Laboratory data

Experiment gives TaSi2 (P6222, CrSi2 type, 50 g load) a microindentation hardness of 1407 kgf/mm². Experiments find that MoSi2 (100 g load) has a microindentation hardness of 1260 kgf/mm². Experiments find that TiB2 (P6/mmm, AlB2 type) has a microindentation hardness of 3370 kgf/mm². Experiments find that TiN (film, magnetron-sputtered, substrate at 600 C) has a microindentation hardness of 3500 kgf/mm². Experiments find that TiN (cubic) has a microindentation hardness of 1990 kgf/mm². Experiments find that Cr (polycrystal, bcc, within grains, as-received aluminothermic metal, 98.9% pure) has a microindentation hardness of 145 kgf/mm². Experiment gives LaGe a microindentation hardness of 520 kgf/mm². Experiment gives YB4 a microindentation hardness of 2850 kgf/mm².